Experimental results

Experiments find that CaBa(CO3)2 (alstonite, natural, 4.25 wt% SrO) has a unit cell of a = 4.99 Å, b = 8.77 Å, c = 6.11 Å.
Experiments find that UAl2Si2 (Pm-3m, AuCu3 type, partly disordered) has a unit cell of a = 4.145 Å.
Experiments find that SiO2 (SSZ-24 (AFI zeolite), all-silica, calcined (template removed)) has a unit cell of a = 13.64 Å.
Experiments find that NiAs2 (rammelsbergite) has a unit cell of a = 4.757 Å, b = 5.797 Å, c = 3.542 Å.
Experiments find that Na25BaY2(CO3)11(HCO3)4(SO4)2F2Cl (P63/m, mineevite-(Y)) has a unit cell of a = 8.811 Å, c = 37.03 Å.
Experiments find that NaBH4 (Fm-3m, powder, NaCl-type) has a unit cell of a = 6.131 Å.
Experiments find that Sn (white, tI4) has a unit cell of a = 5.832 Å.
Experiment gives U3O8 (β, orthorhombic) a unit cell of a = 7.05 Å, b = 11.42 Å, c = 8.29 Å.
Experiments find that Pb2SnO4 (P42/mbc, Pb3O4 type) has a unit cell of a = 8.72 Å, c = 6.3 Å.
Experiment gives Be4(OH)2(SiO4)(SiO3) (bertrandite) a unit cell of a = 15.19 Å, b = 8.67 Å, c = 4.53 Å.
Experiment gives InPO4(H2O)2 (β, monoclinic) a unit cell of c = 8.886 Å.
Experiments find that Fe3Se4 (powder, monoclinic, pseudo NiAs type, 293 K) has a unit cell of a = 6.187 Å, b = 3.525 Å, c = 11.29 Å.
Experiments find that NiAl2O4 (Fd-3m, spinel) has a unit cell of a = 8.04 Å.
Experiment gives Ba2GeS4 (orthorhombic) a unit cell of a = 8.959 Å.
Experiment gives UGeTe (tetragonal) a unit cell of c = 17.601 Å.
Experiment gives Cu9S5 (digenite, pseudocubic subcell) a unit cell of a = 5.57 Å.
Experiments find that Ag3AsS3 (R3c, proustite) has a unit cell of a = 10.79 Å, c = 8.69 Å.
Experiments find that UB12 (face-centered cubic) has a unit cell of a = 7.473 Å.
Experiments find that Ho9.333(SiO4)6O2 (P63/m) has a unit cell of a = 9.346 Å, c = 6.744 Å.
Experiments find that CdTiO3 (orthorhombic perovskite) has a unit cell of a = 5.301 Å, b = 7.606 Å, c = 5.419 Å.
Experiment gives WAl4 (mC30) a unit cell of a = 5.272 Å, b = 17.77 Å, c = 5.218 Å.
Experiment gives ThN (fcc) a unit cell of a = 5.159 Å.
Experiments find that KH2PO4 (tetragonal, 123 K) has a unit cell of a = 7.426 Å, c = 6.93 Å.
Experiment gives InSeI (tetragonal) a unit cell of a = 18.7 Å, c = 10.15 Å.